Values from experiment

Ti3SiC2 (steady state at high load) | experimental | Vickers hardness 4 GPa